PbCl2 (298 K) by measurement -> formation enthalpy -361 kJ/mol
K2SO4 (Pnma, arcanite, orthorhombic, 298 K) by measurement -> formation enthalpy -1430 kJ/mol
MnSO4 (298 K) by measurement -> formation enthalpy -1070 kJ/mol
OsO4 (298 K) by measurement -> formation enthalpy -394 kJ/mol
CoO (298 K) by measurement -> formation enthalpy -239 kJ/mol
PuO1.5 (hexagonal) by measurement -> formation enthalpy -828 kJ/mol
RbBr (298 K) by measurement -> formation enthalpy -395 kJ/mol
TiO2 (P42/mnm, rutile, 298 K) by measurement -> formation enthalpy -945 kJ/mol
NH4NO3 (solid, 298 K) by measurement -> formation enthalpy -365 kJ/mol
(Mg(OH)2)3MgCl2(H2O)4 (298 K) by measurement -> formation enthalpy -4700 kJ/mol
MoS2 (298 K) by measurement -> formation enthalpy -253 kJ/mol
TiNi (Pm-3m, B2) by measurement -> formation enthalpy -68 kJ/mol
Fe0.947O (298 K) by measurement -> formation enthalpy -266 kJ/mol
ZrO2 (P21/c, baddeleyite, 298.15 K) by measurement -> formation enthalpy -1100 kJ/mol
TlBr (298 K) by measurement -> formation enthalpy -172 kJ/mol
PdBr2 by measurement -> formation enthalpy -104 kJ/mol